Experimental results

Researchers measured Si (hole trap, donor, H(195 K) DLTS level, K-center, for interstitial carbon-interstitial oxygen pair) and found that its defect level above the valence band is 0.35 eV.

Researchers measured Si (double acceptor, 0/-, for Zn) and found that its defect level above the valence band is 0.31 eV.